Ca3Al2(SiO4)3 (garnet (grossularite), 1073 K) was studied experimentally, and its volume thermal expansion coefficient equals 28 10⁻⁶/K.

Lu2W3O12 (473 to 1073 K) was studied experimentally, and its volume thermal expansion coefficient equals -19 10⁻⁶/K.